Laboratory data

Co2TiAl (Heusler) by measurement -> saturation moment per atom 0.185 μB
La(Fe0.84Al0.16)13 (4.2 K) by measurement -> saturation moment per atom 1.49 μB
Pr2Fe4Co10B (powder, extrapolated to 1/H = 0, 77 K) by measurement -> saturation moment per atom 1.66 μB
Gd2Fe14B (4.2 K) by measurement -> saturation moment per atom 1.04 μB
Co (bulk crystalline) by measurement -> saturation moment per atom 1.71 μB
Ni3Ga (doped with 1 at.% Fe; printed per Fe atom) by measurement -> saturation moment per atom 0.122 μB
Fe3O4 (Fd-3m, spinel) by measurement -> saturation moment per atom 0.607 μB
Co (at absolute zero) by measurement -> saturation moment per atom 1.71 μB
Mg1.2Fe1.6Ti0.2O4 (Fd-3m, polycrystal, spinel, quenched from 1200 C) by measurement -> saturation moment per atom 0.271 μB
Ni0.95Cr0.05 (average moment, in 57.3 kOe, 4.2 K) by measurement -> saturation moment per atom 0.355 μB
Er1.2Pr0.8Co13Fe4 (4.2 K) by measurement -> saturation moment per atom 1.257 μB
Li0.5Fe2Cr0.5O4 (spinel, 0 K) by measurement -> saturation moment per atom 0.231 μB
CrO2 (P42/mnm, rutile, approximate value) by measurement -> saturation moment per atom 0.67 μB
TbFeSi (P4/nmm, PbFCl type) by measurement -> saturation moment per atom 1.37 μB
MnFeF5(H2O)2 (powder, derived from refined ionic moments, 1.5 K) by measurement -> saturation moment per atom 0.222 μB
NiPdF6 (4.2 K) by measurement -> saturation moment per atom 0.177 μB